Experiment gives La0.22Zr0.78O2 (film, at 1 kHz, annealed film) a static permittivity of 13.5.